Reported measurements

## Ag (tracer, very dilute, for Pb, 973 to 1073 K)
Measured results
diffusion prefactor D0: 0.39 cm²/s

## NaCl (Fm-3m, rock salt, for Na)
Measured results
diffusion prefactor D0: 8.4 cm²/s

## Ag0.9675Sb0.0325 (for Ag)
Measured results
diffusion prefactor D0: 0.0012 cm²/s

## Cr (for Cr, 1073 to 2090 K)
Measured results
diffusion prefactor D0: 1280 cm²/s

## Fe0.9653Al0.0347 (polycrystal, for Co)
Measured results
diffusion prefactor D0: 0.1 cm²/s

## Si (amorphous, film, hydrogenated a-Si:H, about 20 at% H, from evolution onset versus heating rate, for H, 931 to 977 K)
Measured results
diffusion prefactor D0: 150000 cm²/s

## Si0.79Ge0.21 (for Sn)
Measured results
diffusion prefactor D0: 8000 cm²/s

## Hf (β, for Hf, 2058 to 2433 K)
Measured results
diffusion prefactor D0: 0.0048 cm²/s

## Ti (polycrystal, β, for Pu, 1173 to 1373 K)
Measured results
diffusion prefactor D0: 1e-06 cm²/s

## Cu0.902Pt0.098 (for Cu, 1172 to 1319 K)
Measured results
diffusion prefactor D0: 1.1 cm²/s

## Fe0.9653Al0.0347 (polycrystal, for Fe)
Measured results
diffusion prefactor D0: 3.2 cm²/s

## Nb (for N, 873 to 1173 K)
Measured results
diffusion prefactor D0: 0.00062 cm²/s

## Cu0.834Sn0.166 (β, for Cu, 813 to 1008 K)
Measured results
diffusion prefactor D0: 0.0083 cm²/s

## Y (α, for Co, 1290 to 1620 K)
Measured results
diffusion prefactor D0: 0.014 cm²/s

## Ag (self-diffusion, for Ag)
Measured results
diffusion prefactor D0: 0.3 cm²/s

## SiO2 (amorphous, for D2)
Measured results
diffusion prefactor D0: 0.0005 cm²/s

## Al (impurity diffusion, for Zr, 800 to 910 K)
Measured results
diffusion prefactor D0: 728 cm²/s

## Ti0.95Fe0.05 (β, chemical interdiffusion, for Fe, 1173 to 1573 K)
Measured results
diffusion prefactor D0: 0.6 cm²/s

## Si (for H)
Measured results
diffusion prefactor D0: 0.0096 cm²/s

## Nb (for Mo, 1973 to 2298 K)
Measured results
diffusion prefactor D0: 0.013 cm²/s

## TiO2 (P42/mnm, rutile, for Pb)
Measured results
diffusion prefactor D0: 1.6e-06 cm²/s

## Cu0.747Zn0.253 (interdiffusion, for Zn, 1043 to 1193 K)
Measured results
diffusion prefactor D0: 0.032 cm²/s

## Ti (β, for H, 1173 to 1473 K)
Measured results
diffusion prefactor D0: 0.0057 cm²/s

## Mg0.572Ag0.428 (for Ag, 773 to 873 K)
Measured results
diffusion prefactor D0: 0.051 cm²/s